{"formula": "NaAlSi3O8 (at 589 nm, albite, single value)", "source": "experimental", "refractive index": 1.53}
{"formula": "Al2Si4O10(OH)2 (at 589 nm, pyrophyllite, triclinic, greatest principal value)", "source": "experimental", "refractive index": 1.601}
{"formula": "TiO2 (film, typical average for coatings)", "source": "experimental", "refractive index": 2.3}
{"formula": "LiSrAlF6 (Cr-doped, along c, 298 K)", "source": "experimental", "refractive index": 1.4}
{"formula": "LiF (at 580 nm)", "source": "experimental", "refractive index": 1.39}
{"formula": "Ca2Mn3O2(PO4)3(H2O)3 (at 589 nm, middle principal value)", "source": "experimental", "refractive index": 1.81}
{"formula": "LiNb0.19Ta0.81O3 (at 1060 nm, along c, 293 K)", "source": "experimental", "refractive index": 2.1457}
{"formula": "SiO2 (at 589 nm, quartz, single value)", "source": "experimental", "refractive index": 1.54}
{"formula": "K2Ca4Al8(PO4)8(OH)10(H2O)9 (at 589 nm, englishite, middle principal value)", "source": "experimental", "refractive index": 1.572}
{"formula": "K2Mg2(SO4)3 (P213, at 589 nm, langbeinite, natural, Solvayhall)", "source": "experimental", "refractive index": 1.5329}
{"formula": "CaF2 (Fm-3m, at 193 nm, fluorite, relative to air, 291 K)", "source": "experimental", "refractive index": 1.5015}
{"formula": "SiO2 (at 589 nm, tridymite, least principal value)", "source": "experimental", "refractive index": 1.477}
{"formula": "H2O (ice, in the basal plane)", "source": "experimental", "refractive index": 1.3106}
{"formula": "SrAl12O19 (at 589 nm, least principal value)", "source": "experimental", "refractive index": 1.694}
{"formula": "K3Li2Nb5O15 (tungsten bronze, in the basal plane)", "source": "experimental", "refractive index": 2.28}
{"formula": "SiC (α)", "source": "experimental", "refractive index": 2.55}
{"formula": "NH4H2PO4 (tetragonal (-42m), in the basal plane)", "source": "experimental", "refractive index": 1.522}
{"formula": "Ca6Al2(SO4)3(OH)12(H2O)26 (P31c, at 589 nm, ettringite, natural, Scawt Hill, along c)", "source": "experimental", "refractive index": 1.462}
{"formula": "KAlSi2O6 (at 589 nm, leucite, anisotropic crystal)", "source": "experimental", "refractive index": 1.51}
{"formula": "SiO2 (amorphous, film, CVD from SiH4 + O2 at 450 C, contains hydrogen)", "source": "experimental", "refractive index": 1.44}
{"formula": "Fe2(SO4)3 (at 589 nm, least principal value, 298 K)", "source": "experimental", "refractive index": 1.802}
{"formula": "ZnS (at 10600 nm, grade ZnS(m))", "source": "experimental", "refractive index": 2.2}
{"formula": "Gd2O2S (doped)", "source": "experimental", "refractive index": 2.2}
{"formula": "ZnS (at 633 nm, β)", "source": "experimental", "refractive index": 2.35}
{"formula": "CaZnSiO3(OH)2 (Cc, at 589 nm, clinohedrite, middle principal value)", "source": "experimental", "refractive index": 1.667}
{"formula": "GaAs (at 1000 nm, 300 K)", "source": "experimental", "refractive index": 3.5}
{"formula": "Na8(Al8Si28O72)(H2O)26 (at 589 nm, barrerite, greatest principal value)", "source": "experimental", "refractive index": 1.489}
{"formula": "CdSe (at 545077 nm, along c)", "source": "experimental", "refractive index": 3.2014}
{"formula": "Ba2NaNb5O15 (at 1060 nm, along c)", "source": "experimental", "refractive index": 2.175}
{"formula": "Si (at 10270 nm, 104 K)", "source": "experimental", "refractive index": 3.3899}
{"formula": "NaAlSiO4 (at 589 nm, nepheline, single value for anisotropic crystal)", "source": "experimental", "refractive index": 1.53}
{"formula": "BaNa4Ti2B2Si10O30 (C2/m, at 589 nm, leucosphenite, least principal value)", "source": "experimental", "refractive index": 1.645}